According to lab measurements, FeSi2 (Cmce, polycrystal, β, Co-doped, n-type, bulk, 298 K) has a thermal conductivity of 5 W/(m K).
In the laboratory, Li2ZrO3 (773 K) shows a thermal conductivity of 0.75 W/(m K).
According to lab measurements, NaCo2O4 (NaCl flux-grown, approximate) has a thermal conductivity of 5 W/(m K).
According to lab measurements, BeO (ceramic) has a thermal conductivity of 209 W/(m K).
In the laboratory, Mg2Al4Si5O18 (ceramic, cordierite, sintered body of density 2.3 g/cm3, 0-1% water absorption, 1073 K) shows a thermal conductivity of 2.3 W/(m K).
According to lab measurements, Bi2S3 (Pnma, polycrystal, orthorhombic, lattice part, doped with 0.5 wt% SnCl4, contains nanoscale pores, 673 K) has a thermal conductivity of 0.53 W/(m K).
In the laboratory, Ni0.5Mg0.5O (400 K) shows a thermal conductivity of 3.5 W/(m K).
According to lab measurements, Fe (industrial purity) has a thermal conductivity of 67 W/(m K).